Laboratory data

In the laboratory, Na0.42K0.92Cs0.11Ca1.54Sr0.12Ba0.01Si18.96Al4.86Fe0.02O48(H2O)12.56 (dachiardite) shows a monoclinic angle β of 107.87 °.